Experimental results

Re2N (Fm-3m, NaCl type) | lab-measured | unit cell a = 3.92 Å
Co (cubic) | lab-measured | unit cell a = 3.544 Å
PrSi (FeB type) | lab-measured | unit cell a = 8.243 Å, b = 3.941 Å, c = 5.918 Å
MnS (Fm-3m, NaCl type) | lab-measured | unit cell a = 5.24 Å
Th0.5Pu0.5Si0.5Ge0.5O4 (I41/amd, β, zircon type) | lab-measured | unit cell a = 7.075 Å, c = 6.415 Å
ZrBe13 (Fm-3c, NaZn13 type) | lab-measured | unit cell a = 10.067 Å
AgInSe2 (I-42d, chalcopyrite, 300 K) | lab-measured | unit cell a = 6.09 Å
AlAs (zincblende, 298 K) | lab-measured | unit cell a = 5.661 Å
HoCuAl (P-62m, ZrNiAl type) | lab-measured | unit cell a = 6.997 Å, c = 4.015 Å
Ag2Te (monoclinic) | lab-measured | unit cell a = 8.17 Å, c = 8.07 Å
DyVO4 (I41/amd, zircon) | lab-measured | unit cell a = 7.143 Å, c = 6.313 Å
CuSeO3 (form IV) | lab-measured | unit cell a = 4.736 Å, b = 8.579 Å, c = 10.618 Å
CuZn (Pm-3m, β' (β-brass), CsCl type, 298 K) | lab-measured | unit cell a = 2.95 Å
ZrC (cubic) | lab-measured | unit cell a = 4.688 Å
ThCr2Si2 (I4/mmm, ThCr2Si2 type) | lab-measured | unit cell a = 4.043 Å, c = 10.577 Å
Ag2Te (Fm-3m, high hessite, cubic high-temperature form) | lab-measured | unit cell a = 6.57 Å